Reported measurements

Researchers measured CdS and found that its hole mass is 0.9 m_e.

Researchers measured InSb (along [111], 20 K) and found that its hole mass is 0.44 m_e.

When PbTe (300 K) is measured, the hole mass is 0.05 m_e.

Researchers measured GaSb (cubic) and found that its hole mass is 0.4 m_e.

When Ge (magnetic field parallel to [100], light holes, 4 K) is measured, the hole mass is 0.0438 m_e.

When CdS (P63mc, wurtzite, heavy hole, in the basal plane) is measured, the hole mass is 0.7 m_e.

Researchers measured CdTe (F-43m, sphalerite, along [111], heavy holes) and found that its hole mass is 0.84 m_e.

When GaP (F-43m, zincblende, light holes, 300 K) is measured, the hole mass is 0.18 m_e.

When Ge (split-off) is measured, the hole mass is 0.092 m_e.

Researchers measured AlSb (density-of-states) and found that its hole mass is 0.9 m_e.

When Ge (approximate scalar mass, light holes) is measured, the hole mass is 0.04 m_e.

When GaN (P63mc, wurtzite, B valence band, along c) is measured, the hole mass is 0.419 m_e.

When GaAs (average over directions, light holes) is measured, the hole mass is 0.07 m_e.

Researchers measured CdTe (along [111], heavy holes) and found that its hole mass is 0.98 m_e.

Researchers measured Ga0.27In0.73P0.40As0.60 (F-43m, zincblende, light holes) and found that its hole mass is 0.072 m_e.

When Si (density-of-states, heavy and light bands, split-off band excluded) is measured, the hole mass is 0.52 m_e.